Task: give the experimental result for ZrVPO7 (Pa-3, ceramic, cubic, mean, below end of transition, 300 to 420 K).
Answer: linear thermal expansion coefficient 3.43 10⁻⁶/K

Q: What linear thermal expansion coefficient has been measured for K2SO4 (along a, 273 K)?
A: 36.16 10⁻⁶/K.

Q: What linear thermal expansion coefficient has been measured for LiCl (298 K)?
A: 44.1 10⁻⁶/K.

Q: What linear thermal expansion coefficient has been measured for V (288 to 298 K)?
A: 8.95 10⁻⁶/K.

Q: What linear thermal expansion coefficient has been measured for Sm2O3 (B form, 298 to 773 K)?
A: 9.06 10⁻⁶/K.

Task: give the experimental result for BiB3O6 (along a, 298 to 573 K).
Answer: linear thermal expansion coefficient -25.6 10⁻⁶/K

Task: give the experimental result for La0.9Sr0.1Ga0.8Mg0.2O2.85 (approximate value).
Answer: linear thermal expansion coefficient 11 10⁻⁶/K

Task: give the experimental result for Cs0.7V0.1Al0.8Si2.1O6 (pollucite, 303 to 373 K).
Answer: linear thermal expansion coefficient -0.4 10⁻⁶/K

Task: give the experimental result for Cu (99.95% Cu, 293 to 573 K).
Answer: linear thermal expansion coefficient 17.7 10⁻⁶/K

Task: give the experimental result for Fe0.44Rh0.56 (well-annealed, provisional recommended values, 150 K).
Answer: linear thermal expansion coefficient 6.3 10⁻⁶/K

Task: give the experimental result for SiO2 (α-quartz, along c, 293 K).
Answer: linear thermal expansion coefficient 7.54 10⁻⁶/K

Task: give the experimental result for CaLa18S28 (I-43d, ceramic, Th3P4 type, 90 La2S3:10 CaS composition, 293 to 673 K).
Answer: linear thermal expansion coefficient 14.7 10⁻⁶/K

Q: What linear thermal expansion coefficient has been measured for LaAl11O18 (ceramic, La-β-Al2O3, sintered at 1625 C)?
A: 7.7 10⁻⁶/K.

Q: What linear thermal expansion coefficient has been measured for Zn (P63/mmc, hcp, 293 to 473 K)?
A: 31 10⁻⁶/K.

Q: What linear thermal expansion coefficient has been measured for Al2O3 (along c, 673 K)?
A: 8.4 10⁻⁶/K.

Task: give the experimental result for UO2 (293 K).
Answer: linear thermal expansion coefficient 9.4 10⁻⁶/K